- YBa2Cu3O7 (maximum reported value): superconducting temperature (experimental) 92 K
- B4Ru4Y (LuRu4B4 type): superconducting temperature (experimental) 1.4 K
- HgBa2Ca2Cu3O8 (polycrystal, Hg-1223, onset, as prepared): superconducting temperature (experimental) 125 K
- PuRhGa5 (P4/mmm, HoCoGa5 type): superconducting temperature (experimental) 8.7 K
- Tl1.7Ba2Ca1.06Cu2.32O8 (tetragonal, oxygen content 8+delta): superconducting temperature (experimental) 108 K
- Hg0.9W0.1Ba2CaCu2O6.2 (1212, midpoint, as-synthesised): superconducting temperature (experimental) 112 K
- V3Si (Pm-3n, film, A15, as-deposited, evaporated): superconducting temperature (experimental) 16 K
- Ti0.672Nb0.111Zr0.192Sn0.025 (polycrystal, zero magnetic field): superconducting temperature (experimental) 4.7 K
- RhY3: superconducting temperature (experimental) 0.65 K
- DyNi2B2C (zero field): superconducting temperature (experimental) 6.5 K
- (V0.927Co0.073)3Ga (Pm-3n, Cr3Si type): superconducting temperature (experimental) 8.4 K
- NbB2.5: superconducting temperature (experimental) 6.4 K
- Tl3Y (Pm-3m, L1_2): superconducting temperature (experimental) 1.5 K
- NbN (Fm-3m, film, δ, 25 nm film directly on silicon wafer, approximate): superconducting temperature (experimental) 12 K
- LaFe4P12 (filled skutterudite): superconducting temperature (experimental) 4.1 K
- La1.8Sr0.2CuO4: superconducting temperature (experimental) 30 K
- KC8.8 (graphite intercalation compound): superconducting temperature (experimental) 0.12 K
- Ru (hcp): superconducting temperature (experimental) 0.49 K
- V3In (Pm-3n, A15, highest reported, composition may deviate from 3:1): superconducting temperature (experimental) 14 K
- La1.85Sr0.15CuO4 (T phase): superconducting temperature (experimental) 38 K
- KTl1.5C4 (stage-one): superconducting temperature (experimental) 2.7 K
- YBa2Cu3O6.6 (approximate plateau value for oxygen content 6.5 to 6.7): superconducting temperature (experimental) 60 K
- MgB2 (undoped reference sample): superconducting temperature (experimental) 36 K
- Bi2Sr2Ca2Cu3O10 (orthorhombic, 2223): superconducting temperature (experimental) 110 K